Values from experiment

compound	refractive index (lab-measured)
CdS (at 589.3 nm, in the basal plane)	2.5
Ca2Al1.4Fe0.6SiO7(H2O)8 (at 589 nm, mean index)	1.525